formula, source, reflectance [%]
"Co (at 2480 nm, in the basal plane)", measured, 71
"ZnFe2O4 (Fd-3m, franklinite, red light, polished section, natural mineral)", measured, 14
"Ni (at 2000 nm, polished surface, 298 K)", measured, 79
FeS (at 589.3 nm), measured, 37
"Cu (Fm-3m, at 580 nm, native copper)", measured, 64
Pt (at 10600 nm), measured, 97
"FeNi2S4 (at 546 nm, violarite, 298 K)", measured, 47
"Pb4FeSb6S14 (P21/c, at 700 nm, jamesonite, R2, maximum for polarised light)", measured, 35
Ag (at 2000 nm), measured, 98
"PbAgSb3S6 (at 640 nm, R1, minimum polarisation)", measured, 34
"CuInS2 (at 640 nm, roquesite, R1, polished section)", measured, 22
"Si (at 50000 nm, polished surface, 298 K)", measured, 33